compound, source, electron mobility [cm²/(V s)]
"Ga0.458In0.542As (film, 4.7e+15 carriers per cm³, nominally undoped, n-type, epitaxial on InP, Hall, 300 K)", measured, 9700
GaAs (peak value), measured, 8800
"ZnO (P63mc, film, 4.4e+18 carriers per cm³, wurtzite, n-type, undoped, repeated growth and annealing in Ar)", measured, 74.6
"GaAs (film, n-type, vapor phase epitaxial, 2.67e13 cm-3 carriers at 300 K, Hall, 77 K)", measured, 210000
"KNbO3 (intrinsic band mobility, along c)", measured, 0.5
"Ga0.42In0.58As0.92P0.08 (film, undoped, Hall, 77 K)", measured, 45000
"HgTe (sphalerite, 298 K)", measured, 25000
"Ba7.69Eu0.19Ga15.50Sn30.62 (I-43m, 1.4e+19 carriers per cm³, type-VIII clathrate, n-type, Sn flux, Hall, 300 K)", measured, 61.3
"GaAs (F-43m, 77 K)", measured, 210000
"GaSb (film, n-type, highest obtained, Hall, 77 K)", measured, 5850
"Bi2Te3 (film, 9.5e+20 carriers per cm³, n-type, layered sputtered film, 298 K)", measured, 12.1
"SiC (P63mc, film, 6H, n-type epilayer, from cyclotron resonance line-shape fit, under photoexcitation, in the basal plane, 6 K)", measured, 110000